Q: What hole mobility has been measured for Sb2Te3 (R-3m, film, 7.7e+19 carriers per cm³, rhombohedral, p-type, stoichiometric polycrystalline film, Hall, 298 K)?
A: 11.7 cm²/(V s).

Q: What hole mobility has been measured for GaAs (highest experimental value, Hall, 300 K)?
A: 400 cm²/(V s).

Task: give the experimental result for GaSb (F-43m, 1e+17 carriers per cm³, zincblende, approximate, doping about 1e17 cm-3, 300 K).
Answer: hole mobility 880 cm²/(V s)

Task: give the experimental result for GaSb (lightly doped, 300 K).
Answer: hole mobility 1400 cm²/(V s)

Task: give the experimental result for HgTe (3e+19 carriers per cm³, p-type, Cu-doped, 77 K).
Answer: hole mobility 90 cm²/(V s)

Q: What hole mobility has been measured for PtSb2 (Pa-3, pyrite, p-type, Rh-doped, R_H = 7.87 cm3/As, Hall, 4.2 K)?
A: 2600 cm²/(V s).

Q: What hole mobility has been measured for ZnTe (zincblende and wurtzite not distinguished, 300 K)?
A: 110 cm²/(V s).

Q: What hole mobility has been measured for C (Fd-3m, film, 3.1e+14 carriers per cm³, diamond, B-doped, homoepitaxial film, 2e18 B per cm3, 298 K)?
A: 427 cm²/(V s).

Task: give the experimental result for Ge (film, 5e+16 carriers per cm³, p-type epitaxial film 1.5-3 um on Si(111), 295 K).
Answer: hole mobility 1000 cm²/(V s)

Q: What hole mobility has been measured for SiC (α)?
A: 100 cm²/(V s).

Q: What hole mobility has been measured for C (Fd-3m, film, 3e+18 carriers per cm³, diamond, heavily boron-doped, polycrystalline film on Al2O3, Hall)?
A: 0.6 cm²/(V s).

Task: give the experimental result for AlSb (approximate, 300 K).
Answer: hole mobility 420 cm²/(V s)